Reported measurements

In the laboratory, Na2S2O3(H2O)5 shows a melting point of 322 K.
In the laboratory, O2 (γ (cubic)) shows a melting point of 54.4 K.
According to lab measurements, HoB12 (incongruent) has a melting point of 2373 K.
According to lab measurements, ThC (cubic) has a melting point of 2772 K.